{"formula": "Fe (three times linear coefficient)", "source": "experimental", "volume thermal expansion coefficient [10⁻⁶/K]": 36}
{"formula": "SeO3 (78 to 195 K)", "source": "experimental", "volume thermal expansion coefficient [10⁻⁶/K]": 90}
{"formula": "Na", "source": "experimental", "volume thermal expansion coefficient [10⁻⁶/K]": 220}
{"formula": "Mg2SiO4 (Fd-3m, powder, ringwoodite, anhydrous, mean up to 700 C)", "source": "experimental", "volume thermal expansion coefficient [10⁻⁶/K]": 30.7}
{"formula": "Mg1.8Fe0.2SiO4 (olivine, 1500 K)", "source": "experimental", "volume thermal expansion coefficient [10⁻⁶/K]": 40.7}
{"formula": "BN (hexagonal, constant value above 1300 K, 1300 K)", "source": "experimental", "volume thermal expansion coefficient [10⁻⁶/K]": 42.9}
{"formula": "ZrMo2O8 (trigonal, 298 to 473 K)", "source": "experimental", "volume thermal expansion coefficient [10⁻⁶/K]": 80.4}
{"formula": "ZrW2O8 (cubic, from lattice parameter, 202 K)", "source": "experimental", "volume thermal expansion coefficient [10⁻⁶/K]": -28.71}